Laboratory data

[experimental] Cs3Ag2Ba(CNS)7 (at 589 nm, tetragonal, in the basal plane): refractive index = 1.7761
[experimental] CsBr (at 300 nm, cubic, 298 K): refractive index = 1.8047